Experimental results

In the laboratory, CuGaSe2 (I-42d, chalcopyrite, along c, 300 to 670 K) shows a linear thermal expansion coefficient of 5.2 10⁻⁶/K.
According to lab measurements, SiC (ceramic, α, sintered, Carborundum, 773 K) has a linear thermal expansion coefficient of 3.8 10⁻⁶/K.
According to lab measurements, V (75 K) has a linear thermal expansion coefficient of 2.8 10⁻⁶/K.
In the laboratory, SiC (ceramic, liquid-phase-sintered) shows a linear thermal expansion coefficient of 5.1 10⁻⁶/K.
In the laboratory, GaAs (298 to 473 K) shows a linear thermal expansion coefficient of 6.5 10⁻⁶/K.
In the laboratory, BeO (ceramic, 99.5% BeO dense ceramic) shows a linear thermal expansion coefficient of 6 10⁻⁶/K.
According to lab measurements, LiCl (Fm-3m, NaCl structure, 300 K) has a linear thermal expansion coefficient of 44 10⁻⁶/K.
In the laboratory, ZrW2O8 (P213, cubic) shows a linear thermal expansion coefficient of -8.9 10⁻⁶/K.
In the laboratory, Ce (1000 K) shows a linear thermal expansion coefficient of 9.4 10⁻⁶/K.
According to lab measurements, SiO2 (along c) has a linear thermal expansion coefficient of 8.7 10⁻⁶/K.
In the laboratory, Nb (2300 K) shows a linear thermal expansion coefficient of 10 10⁻⁶/K.
According to lab measurements, W (listed at 100 °C, possibly mean from 0 °C, 373 K) has a linear thermal expansion coefficient of 4.3 10⁻⁶/K.
In the laboratory, Al shows a linear thermal expansion coefficient of 23 10⁻⁶/K.
According to lab measurements, Al (polycrystal, 300 to 850 K) has a linear thermal expansion coefficient of 24 10⁻⁶/K.
According to lab measurements, Ta2N (5.4% porosity, 293 to 1273 K) has a linear thermal expansion coefficient of 5.2 10⁻⁶/K.
According to lab measurements, Cd (in the basal plane, 293 K) has a linear thermal expansion coefficient of 20 10⁻⁶/K.